Measured properties

By experiment, one obtains for GdNiIn (P-62m, ZrNiAl type) a Curie temperature of 96 K.
Measurements on Y3Ga0.25Fe4.75O12 yield a Curie temperature of 519 K.
Measurements on Ho2Fe14BH5.4 yield a Curie temperature of 615 K.
By experiment, one obtains for MnCoGe (P63/mmc, Ni2In type) a Curie temperature of 261 K.
By experiment, one obtains for Ni46.7Mn31.7Ga21.6 (film, austenite, in 0.1 kOe field, nominal 100 nm film) a Curie temperature of 370.2 K.
By experiment, one obtains for GdZn (Pm-3m, CsCl type) a Curie temperature of 270 K.
Measurements on Nd3Co8Ni5B2 yield a Curie temperature of 425 K.
Measurements on CoSe0.25S1.75 (approximate) yield a Curie temperature of 17 K.
Measurements on Ni2MnIn (approximate value) yield a Curie temperature of 290 K.
By experiment, one obtains for Mn2TiO4 (P4322, α, tetragonal distorted spinel) a Curie temperature of 62 K.
By experiment, one obtains for CuCr2O4 (I-42d) a Curie temperature of 133 K.
By experiment, one obtains for Eu2Y1Al0.9Fe4.1O12 (film, garnet) a Curie temperature of 402 K.